{"formula": "Mo (high-energy term of two-exponential fit, for Mo, 1363 to 2723 K)", "source": "measured", "diffusion prefactor D0 [cm²/s]": 139}
{"formula": "Ni (dilute solute, about 1% alloy diffusion couple, for W)", "source": "measured", "diffusion prefactor D0 [cm²/s]": 11.1}
{"formula": "CdSe (maximum Se2 pressure, for Se, 973 to 1273 K)", "source": "measured", "diffusion prefactor D0 [cm²/s]": 0.0026}
{"formula": "AgCl (for Cl, 598 to 716 K)", "source": "measured", "diffusion prefactor D0 [cm²/s]": 130}
{"formula": "FeO (iron-deficient, 53.0 at% O, for Fe, 1073 to 1383 K)", "source": "measured", "diffusion prefactor D0 [cm²/s]": 0.031}
{"formula": "Cr0.26Fe0.74 (for Cr, 1223 to 1523 K)", "source": "measured", "diffusion prefactor D0 [cm²/s]": 0.155}
{"formula": "W (self-diffusion, for W)", "source": "measured", "diffusion prefactor D0 [cm²/s]": 5}
{"formula": "Fe (α, for N)", "source": "measured", "diffusion prefactor D0 [cm²/s]": 0.0047}
{"formula": "InAs (for Te)", "source": "measured", "diffusion prefactor D0 [cm²/s]": 3.4e-05}
{"formula": "Fe0.585Cr0.415 (for Fe, 1273 to 1473 K)", "source": "measured", "diffusion prefactor D0 [cm²/s]": 5}
{"formula": "Mg (P63/mmc, hcp, for Mg, 775 to 906 K)", "source": "measured", "diffusion prefactor D0 [cm²/s]": 1.75}
{"formula": "Sm (polycrystal, α, for C, 773 to 1173 K)", "source": "measured", "diffusion prefactor D0 [cm²/s]": 3.6}
{"formula": "Ni (for Ni, 973 to 1373 K)", "source": "measured", "diffusion prefactor D0 [cm²/s]": 1.7}
{"formula": "GeO2 (amorphous, vitreous, approximate value, for He)", "source": "measured", "diffusion prefactor D0 [cm²/s]": 0.0015}
{"formula": "Zr0.9744Sn0.0256 (for Zr, 1273 to 1523 K)", "source": "measured", "diffusion prefactor D0 [cm²/s]": 0.003}
{"formula": "Nb0.6Ta0.4 (chemical interdiffusion, for Nb, 2273 to 2653 K)", "source": "measured", "diffusion prefactor D0 [cm²/s]": 0.01}
{"formula": "Fe (Fm-3m, γ (fcc), dilute, for H, 1173 to 1673 K)", "source": "measured", "diffusion prefactor D0 [cm²/s]": 0.011}
{"formula": "Ag (for Ag, 903 to 1213 K)", "source": "measured", "diffusion prefactor D0 [cm²/s]": 0.395}
{"formula": "Ag0.9929Pb0.0071 (polycrystal, for Ag, 973 to 1073 K)", "source": "measured", "diffusion prefactor D0 [cm²/s]": 0.89}
{"formula": "Fe (α, for N)", "source": "measured", "diffusion prefactor D0 [cm²/s]": 0.0066}
{"formula": "Ag (polycrystal, for Sb, 1053 to 1223 K)", "source": "measured", "diffusion prefactor D0 [cm²/s]": 0.234}
{"formula": "Fe (dilute, for P, 1184 to 1665 K)", "source": "measured", "diffusion prefactor D0 [cm²/s]": 0.0933}
{"formula": "Si (negative-vacancy component, scales with n/ni, for Bi)", "source": "measured", "diffusion prefactor D0 [cm²/s]": 396}
{"formula": "WC (reactive diffusion in carbide layer, for C)", "source": "measured", "diffusion prefactor D0 [cm²/s]": 0.00156}
{"formula": "Cu (Fm-3m, fcc, for Cu, 931 to 1335 K)", "source": "measured", "diffusion prefactor D0 [cm²/s]": 0.2}
{"formula": "CdTe (saturated Te vapour, for Mn, 773 to 1073 K)", "source": "measured", "diffusion prefactor D0 [cm²/s]": 22.5}
{"formula": "Cu (Fm-3m, fcc, self-diffusion, for Cu)", "source": "measured", "diffusion prefactor D0 [cm²/s]": 0.78}
{"formula": "CdTe (Te-saturated, for Te)", "source": "measured", "diffusion prefactor D0 [cm²/s]": 0.000166}
{"formula": "Mg (P63/mmc, hcp, self-diffusion, for Mg)", "source": "measured", "diffusion prefactor D0 [cm²/s]": 1}
{"formula": "Al (0.022 at% Be, for Be, 773 to 908 K)", "source": "measured", "diffusion prefactor D0 [cm²/s]": 126}
{"formula": "Si (amorphous, film, a-Si:H, 19.5 at.% H, p-type, 1e-3 B2H6/SiH4 in gas, for H)", "source": "measured", "diffusion prefactor D0 [cm²/s]": 0.00032}
{"formula": "Cu (interdiffusion, zero Mn limit, for Mn, 1021 to 1203 K)", "source": "measured", "diffusion prefactor D0 [cm²/s]": 1.02}